Nb3Al (Pm-3n, Cr3Si type, maximum, cast alloy annealed at 800 C for 1 h) by measurement -> superconducting temperature 18.2 K
Nb3Ge by measurement -> superconducting temperature 21 K
Nb13.75Ta41.25Rh45 (amorphous, onset, metallic glass) by measurement -> superconducting temperature 3.6 K
La1.825Sr0.175CuO4 (ceramic) by measurement -> superconducting temperature 38 K
Ba2LaCu3O7 by measurement -> superconducting temperature 90 K
TlBa2Ca2Cu3O9 (Tl-1223, nominal formula, oxygen content slightly off-stoichiometric (y unspecified)) by measurement -> superconducting temperature 118 K
La (Fm-3m, β, A1) by measurement -> superconducting temperature 6 K
Ti0.658Ta0.342 (polycrystal, β, homogenized and cold-worked) by measurement -> superconducting temperature 7.6 K
Nb2SC (carbon content 0.8-1) by measurement -> superconducting temperature 5 K
Hg2Ba2Ca2Cu3O10 (Hg-2223, highest reported, optimized doping, nominal oxygen content) by measurement -> superconducting temperature 45 K
Pd2HfIn (polycrystal, Heusler, magnetic onset at 2.5 mT) by measurement -> superconducting temperature 2.3 K
Cu60Zr40 (amorphous, metallic glass) by measurement -> superconducting temperature 0.31 K
Nb3Se4 (hP14) by measurement -> superconducting temperature 2 K
Bi2Sr2Ca2Cu3O10 by measurement -> superconducting temperature 107 K
AgTe3 by measurement -> superconducting temperature 2.6 K
Hg0.8Tl0.2Ba2Ca2Cu3O8 (highest value) by measurement -> superconducting temperature 138 K
Mo (film, approximate, depends on film formation temperature) by measurement -> superconducting temperature 5 K
HgBa2CuO4 (nominal oxygen content, optimum Tc) by measurement -> superconducting temperature 94 K
NbN (film, 5 nm thick sputtered film, highest Tc of composition series) by measurement -> superconducting temperature 13.55 K
HgBa2Ca2Cu3O8 (Hg-1223, oxygen excess delta) by measurement -> superconducting temperature 133 K
PrOs4Sb12 (upper of two split transitions) by measurement -> superconducting temperature 1.85 K
Sm1.05Ba1.95Cu3O7 (oxygenated, oxygen content 7-delta) by measurement -> superconducting temperature 91 K
CaLaBaCu3O7 (polycrystal, tetragonal, diamagnetic transition) by measurement -> superconducting temperature 69 K
MgB2 (P6/mmm, polycrystal, onset) by measurement -> superconducting temperature 39 K